Measured properties

By experiment, one obtains for NaCl a static permittivity of 5.8. Measurements on Cr2O3 (at 1 kHz, in the basal plane, 298.5 K) yield a static permittivity of 13. By experiment, one obtains for PbS (Fm-3m, rock-salt) a static permittivity of 180. By experiment, one obtains for RbBr (film, evaporated film, at 100 Hz after aging in vacuum) a static permittivity of 4.7. By experiment, one obtains for Be3Al2Si6O18 (beryl, at radio frequencies, along c) a static permittivity of 6.2. By experiment, one obtains for TiO2 (P42/mnm, rutile) a static permittivity of 113. Measurements on ZrSiO4 (I41/amd, zircon, at 75 cm wavelength (about 400 MHz), along c) yield a static permittivity of 13. Measurements on SrTiO3 (ceramic, 298 K) yield a static permittivity of 320. Measurements on Si3N4 (amorphous, film, pyrolytic film deposited at 850 C, NH3/SiH4 = 100, measured N/Si 1.31) yield a static permittivity of 7. Measurements on Ba0.65Sr0.35TiO3 (film, 100 nm thick film, Pt electrodes) yield a static permittivity of 400. Measurements on Ca0.6Sm0.2667TiO3 (ceramic, at microwave frequency) yield a static permittivity of 101. By experiment, one obtains for ZnO (film, at 100 kHz, sputtered at 5 mTorr, defective film) a static permittivity of 9.6.